Measured properties

As measured, CoGa2O4 (Fd-3m, spinel, 298 K) is found to have a thermal conductivity of 13.4 W/(m K).
La (300 K) was studied experimentally, and its thermal conductivity equals 13.4 W/(m K).
As measured, Be (1200 K) is found to have a thermal conductivity of 73 W/(m K).
Al2O3 (ceramic, 298 K) was studied experimentally, and its thermal conductivity equals 31 W/(m K).
As measured, BN (cubic (c-BN), natural isotope abundance, 298 K) is found to have a thermal conductivity of 880 W/(m K).
Fe (873 K) was studied experimentally, and its thermal conductivity equals 39.8 W/(m K).
As measured, W (1273 K) is found to have a thermal conductivity of 98.855 W/(m K).
Au (573 K) was studied experimentally, and its thermal conductivity equals 298 W/(m K).